Laboratory data

formula & method & Néel temperature [°C] \\
\hline
FeOOH (Pnma, goethite (α), approximate) & experiment & 120 \\
Ni2MnAl & experiment & 40 \\
Fe2O3 (R-3c, hematite (α), listed as Curie temperature of weak ferromagnetism) & experiment & 675 \\
CrN (Fm-3m, NaCl type, with structural distortion) & experiment & 0 \\
Fe2O3 (R-3c, hematite) & experiment & 696 \\
FeO (face centered cubic) & experiment & -75.15 \\
Fe2O3 (R-3c, hematite, coincides with loss of weak ferromagnetism) & experiment & 675 \\
Fe2O3 (printed as Curie temperature) & experiment & 675 \\
FeOOH (Cmcm, lepidocrocite (γ)) & experiment & -200 \\
Mn & experiment & -170 \\
FeTiO3 (R-3, ilmenite) & experiment & -223 \\
Bi0.7La0.3FeO3 (powder) & experiment & 358 \\